composition	linear thermal expansion coefficient (experimental) [10⁻⁶/K]
GaN (P63mc, wurtzite, along a, 273 to 900 K)	5.4